Values from experiment

## PbTiO3 (film, thin-film dielectric in electroluminescent devices)
Experimental results
static permittivity: 100

## CdSe (hexagonal)
Experimental results
static permittivity: 10.2

## Na0.55Nd0.5TiO3 (ceramic, cubic perovskite, microwave frequency, nominal composition with excess Na)
Experimental results
static permittivity: 110

## CdS
Experimental results
static permittivity: 9

## SmAlO3 (perovskite)
Experimental results
static permittivity: 19

## Ba3MgTa2O9 (ceramic, microwave, whispering gallery mode)
Experimental results
static permittivity: 25

## Bi0.36Pb0.64Sc0.36Ti0.6144Fe0.0256O3 (ceramic, doped with 1 mol% Mn)
Experimental results
static permittivity: 782

## C (Fd-3m, diamond, microwave frequencies)
Experimental results
static permittivity: 5.68

## BeO (ceramic, at 1 kHz, 298 K)
Experimental results
static permittivity: 6.9

## P (white (P4))
Experimental results
static permittivity: 4.1

## Al2O3 (ceramic, at 25 GHz, 298 K)
Experimental results
static permittivity: 9.37

## ZnS (film, evaporated)
Experimental results
static permittivity: 10

## Al2O3 (film, ALD film, after annealing at 1000 C, highest reported)
Experimental results
static permittivity: 11

## Yb2O3 (bixbyite, approximate value)
Experimental results
static permittivity: 11

## LiNbO3 (trigonal (3m), in the basal plane)
Experimental results
static permittivity: 78

## CuInSe2 (I-42d, tetragonal)
Experimental results
static permittivity: 16

## Ba4La3.5467Sm4.6667Bi1.12Ti18O54 (ceramic, microwave frequency)
Experimental results
static permittivity: 111.3

## BaTiO3 (free (constant stress), along poling direction)
Experimental results
static permittivity: 168

## NH4H2PO4 (unclamped (constant stress), in the basal plane)
Experimental results
static permittivity: 56

## Pb3MgNb2O9 (ceramic, under 5 MV/m bias, along polarisation direction)
Experimental results
static permittivity: 3000

## SiC (6H, from infrared, in the basal plane, 298 K)
Experimental results
static permittivity: 9.66

## CsF (Fm-3m, NaCl structure, 300 K)
Experimental results
static permittivity: 8.08

## Ba2Ti9O20 (ceramic, at 9 GHz, Mn-doped)
Experimental results
static permittivity: 41

## ZnSe (F-43m, zincblende)
Experimental results
static permittivity: 8.8